According to lab measurements, Ba5Ga2Ge3Te12 (monoclinic, incongruent) has a melting point of 817 °C.
According to lab measurements, Al2O3 (polycrystal, FP alumina fibre) has a melting point of 2045 °C.
According to lab measurements, KAlSiO4 (congruent) has a melting point of 1800 °C.
According to lab measurements, Pt (polycrystal, 99.999% pure wire) has a melting point of 1769 °C.
In the laboratory, NH4CN (under pressure, sublimes at 1 atm) shows a melting point of 36 °C.
In the laboratory, HgTe (maximum melting temperature, under saturated vapour pressure) shows a melting point of 670 °C.
In the laboratory, Ti3O5 shows a melting point of 1850 °C.
In the laboratory, PuCl3 shows a melting point of 750 °C.
In the laboratory, SnF2 shows a melting point of 220 °C.
According to lab measurements, KCl (sylvite) has a melting point of 776 °C.
In the laboratory, Cd shows a melting point of 315 °C.
According to lab measurements, CaAl2Si2O8 (anorthite) has a melting point of 1549 °C.
In the laboratory, Tl2LiYCl6 (1% Ce-doped) shows a melting point of 490 °C.
In the laboratory, InI3 (monoclinic) shows a melting point of 207 °C.
According to lab measurements, Cu7GeS5I (cubic, incongruent) has a melting point of 955 °C.
According to lab measurements, CuSbS2 (orthorhombic) has a melting point of 535 °C.
In the laboratory, Al6Si2O13 (mullite, approximate; melting behaviour disputed) shows a melting point of 1830 °C.
According to lab measurements, PrBr3 has a melting point of 699 °C.
According to lab measurements, ZnO has a melting point of 1976 °C.
According to lab measurements, MnS (Fm-3m, alabandite (B1)) has a melting point of 1615 °C.
In the laboratory, Mo2B5 shows a melting point of 2140 °C.
In the laboratory, TaI5 shows a melting point of 497 °C.
According to lab measurements, Os (hexagonal) has a melting point of 3033 °C.
According to lab measurements, Zr(MoO4)2 has a melting point of 1060 °C.
According to lab measurements, S6(NH)2 (1,4 isomer) has a melting point of 133 °C.
According to lab measurements, Pb7S2Br10 (hexagonal, incongruent) has a melting point of 394 °C.
In the laboratory, Pt0.798Ir0.202 (Pt-20 wt% Ir) shows a melting point of 1830 °C.
In the laboratory, CoGaCl5 (incongruent) shows a melting point of 165 °C.
According to lab measurements, K4SiO4 has a melting point of 912 °C.
According to lab measurements, K2BeF4 has a melting point of 791 °C.
According to lab measurements, SnS (black phosphorus type) has a melting point of 882 °C.
In the laboratory, Y2O3 shows a melting point of 2427 °C.